Values from experiment

formula	monoclinic angle β (measured) [°]
BaCo2Si2O7	90
CsHSO4 (powder, II)	111
K2(UO2)2(VO4)2(H2O)3 (carnotite)	104
Mg2NiH4 (monoclinic, low-temperature form, below 250 C)	93
Be2NH4P3O10	117
Ni3(PO4)2(H2O)8 (arupite)	102
RbGaGe3O8 (feldspar, disordered T-site cations)	117
Li2Mo3O10(H2O)5.7	96
Na3CrF6 (cryolite type)	90
K2CS3(H2O)	95
Ba5Ga2SiO4S6 (monoclinic)	116
CdBi2S4 (monoclinic)	116